compound	vacancy migration energy (measured) [eV]
Si (single vacancy, p-type)	0.33
CdO (for O, 903 to 1123 K)	2.7
KCl (for K)	0.67
Fe0.986Mn0.014 (effective value in dilute alloy, from dislocation loop growth)	1.5